Experimental results

CdTe (F-43m, sphalerite, at Γ) by measurement -> band gap 1.5 eV
PbSe (Fm-3m, NaCl type, at L) by measurement -> band gap 0.26 eV
Li2Ga2GeS6 (orthorhombic, 80 K) by measurement -> band gap 3.72 eV
CdTe (direct) by measurement -> band gap 1.53 eV
BN (cubic, indirect, absorption onset, reflectance and transmittance) by measurement -> band gap 6.1 eV
CuCl (direct) by measurement -> band gap 3.4 eV
Si (polycrystal, approximate value, from absorption edge) by measurement -> band gap 1.1 eV
Si by measurement -> band gap 1.21 eV
NaNdTa2O7 (powder) by measurement -> band gap 4.38 eV
WSe2 (monolayer, monolayer on epitaxial graphene/SiC, quasiparticle gap, scanning tunneling spectroscopy, 4 K) by measurement -> band gap 1.94 eV
Cs3Bi2Br9 (trigonal) by measurement -> band gap 2.5 eV
LaCuOTe (P4/nmm, indirect) by measurement -> band gap 2.4 eV
InSb (approximate) by measurement -> band gap 0.18 eV
GaN (Varshni fit extrapolated to 0 K, 0 K) by measurement -> band gap 3.51 eV
TiO2 (approximate) by measurement -> band gap 3.15 eV
RuSbTe (thermal gap, from data above 500 K, resistivity vs temperature) by measurement -> band gap 0.5 eV
In0.52Al0.48As (low temperature, about 0 K) by measurement -> band gap 1.51 eV
Zn0.67Mg0.33O (P63mc, film, wurtzite, approximate value, metastable epitaxial film) by measurement -> band gap 3.8 eV
ZnSb (Pbca, 4e+18 carriers per cm³, approximate, unpolarised light, less pure crystal, optical absorption edge) by measurement -> band gap 0.53 eV
Si (cubic, indirect) by measurement -> band gap 1.13 eV
CdSb (298 K) by measurement -> band gap 0.46 eV
Cs2O by measurement -> band gap 2.0 eV
HgS (α, cinnabar) by measurement -> band gap 2.25 eV
AgI (F-43m, zincblende, direct, transmission, 80 K) by measurement -> band gap 2.92 eV